Values from experiment

formula	melting point (measured) [K]
Pu (bcc)	913
ZrO2 (approximate value)	3000
TlI (I, red)	713
Zr	2140
HgS (F-43m, β, cubic)	1098
BaZrO3 (film, cubic, flame-sprayed coating)	2961
GaSb	991
Co	1769
Mg2Al4Si5O18 (incongruent)	1745
ThO2	3589
NH4Cl (solid, sublimes at 1 atm)	793
Kr (solid, at 1 atm)	116.55
N2O4 (cubic)	262
MoBe12	1978
Pr2Mn3(NO3)12(H2O)24 (congruent, hydrate melting)	354.2
Na2K (incongruent (peritectic))	280.02